Laboratory data

[lab-measured] Na2Cu(SO4)2(H2O)2 (P21/c, at 589 nm, kroehnkite, middle principal value): refractive index = 1.578